Reported measurements

When Sn (4d5/2, for Sn) is measured, the core-level binding energy is 24.6 eV.

When NiO (film, 1s, passive film on Ni, for O) is measured, the core-level binding energy is 529.8 eV.

When AgBr (3d5/2, for Ag) is measured, the core-level binding energy is 368.2 eV.

When NaI (4d5/2, for I) is measured, the core-level binding energy is 50.3 eV.